Laboratory data

Experiment gives In2O3 (film, 9.5e+19 carriers per cm³, no dopant listed, sputtered on glass at 260 C) an electron mobility of 38.5 cm²/(V s).
Experiments find that GaAs (n-type, Si-contaminated, not high purity, 300 K) has an electron mobility of 4650 cm²/(V s).